Laboratory data

composition	density (experimental) [g/cm³]
NbP (tetragonal, theoretical density)	6.5
ReCl5	4
U (α, 293 K)	19
Al2(UO2)3(PO4)2(OH)6(H2O)10 (P21/c, phuralumite)	3.5
La2S3 (I-43d, D7_3)	4.9
Mo3Si (cubic)	8.8
TaBe2	9.6
Na2Sr3Zr(CO3)6(H2O)3 (weloganite)	3.2